Measured properties

compound & method & spontaneous polarisation [μC/cm²] \\
\hline
K4Fe(CN)6(H2O)3 (along [101]) & experiment & 1.4 \\